Experimental results

TaC0.99 (298 K) | experimental | resistivity 22 μΩ cm
Ir (Fm-3m, fcc, 293 K) | experimental | resistivity 5.1 μΩ cm
Sn (film, electrodeposited from fluosilicic acid bath) | experimental | resistivity 12 μΩ cm
In (polycrystal, tetragonal, 273 K) | experimental | resistivity 8.2 μΩ cm
Ag (film, lowest reported thin-film value, 295 K) | experimental | resistivity 1.6 μΩ cm
Be (hcp, 293 K) | experimental | resistivity 3.8 μΩ cm
Cu0.284Ni0.716 (alloy, composition converted from wt%, 400 K) | experimental | resistivity 45.4 μΩ cm
Ni3Si (293 K) | experimental | resistivity 93 μΩ cm
Cd (drawn, 113 K) | experimental | resistivity 2.72 μΩ cm
Au (bulk) | experimental | resistivity 2.38 μΩ cm
U (polycrystal, residual resistivity subtracted, 295 K) | experimental | resistivity 29.8 μΩ cm
Ho (polycrystal, hexagonal close-packed, 77 K) | experimental | resistivity 36 μΩ cm